Measured properties

[measured] Na2MgAl10O17 (R-3m, β″-alumina, MgO-stabilized, 8.10% Na2O, 5.00% MgO, along a): linear thermal expansion coefficient = 7.8 10⁻⁶/K